Values from experiment

WSi2 (I4/mmm, tetragonal, MoSi2 type, along [110], 298 K) | measured | resistivity 12 μΩ cm
Np (ideal, residual resistivity subtracted, 250 K) | measured | resistivity 113 μΩ cm
Ir (293 K) | measured | resistivity 5.1 μΩ cm
Be (hcp, 293 K) | measured | resistivity 4 μΩ cm
WC (298 K) | measured | resistivity 20 μΩ cm
Au0.982Pd0.018 (273 K) | measured | resistivity 2.7 μΩ cm
Co (polycrystal, cph, ideal resistivity, residual subtracted, 295 K) | measured | resistivity 5.8 μΩ cm
Zr85Si15 (amorphous) | measured | resistivity 270 μΩ cm
Cu0.081Pd0.919 (5 wt% Cu, 100 K) | measured | resistivity 13 μΩ cm
Co (293 K) | measured | resistivity 5.2 μΩ cm
Zn (P63/mmc, polycrystal, hcp, 300 K) | measured | resistivity 6 μΩ cm
CoSi (P213, approximate) | measured | resistivity 150 μΩ cm